For Ag0.5In0.5ZnS2, Eg = 1.95 eV. It takes 3.26 eV to lift an electron across the bandgap of Zn3GaInS6.